Values from experiment

BeAl2O4 (chrysoberyl, 298 K) | experimental | standard entropy 66 J/(mol K)
As2O5 | experimental | standard entropy 105 J/(mol K)
K2SiO3 (298.15 K) | experimental | standard entropy 146 J/(mol K)
FeCl3 (hexagonal, 298 K) | experimental | standard entropy 142 J/(mol K)
Ca4Al2Fe2O10 (298 K) | experimental | standard entropy 326 J/(mol K)
Al2O3(H2O) (Pnma, diaspore, 298 K) | experimental | standard entropy 71 J/(mol K)
Ca3(AsO4)2 (298.15 K) | experimental | standard entropy 226 J/(mol K)
VF4 (298 K) | experimental | standard entropy 126 J/(mol K)
LiBr (298 K) | experimental | standard entropy 74 J/(mol K)
Al6Si2O13 (mullite, 298.15 K) | experimental | standard entropy 270 J/(mol K)
Na4SiO4 (298.15 K) | experimental | standard entropy 196 J/(mol K)
P (α-white, 298 K) | experimental | standard entropy 41 J/(mol K)
BaSeO3 (derived from solubility and formation enthalpy, 298 K) | experimental | standard entropy 146 J/(mol K)
ScCl3 (298 K) | experimental | standard entropy 121 J/(mol K)
NaAlSi3O8 (P-1, albite, 298 K) | experimental | standard entropy 207 J/(mol K)
BeO (298 K) | experimental | standard entropy 14 J/(mol K)